Experimental results

Gd21Co79 (amorphous, film, perpendicular anisotropy of film) was studied experimentally, and its magnetic anisotropy constant equals 0.01 MJ/m³.